Ga (atomisation enthalpy at 298 K, 298 K) by measurement -> cohesive energy 289 kJ/mol
Po (standard enthalpy of atomisation) by measurement -> cohesive energy 144 kJ/mol
CaCO3 (enthalpy of atomisation at 298 K, 298.15 K) by measurement -> cohesive energy 2850 kJ/mol
Na3PO4 (enthalpy of atomisation at 298.15 K, 298.15 K) by measurement -> cohesive energy 3550 kJ/mol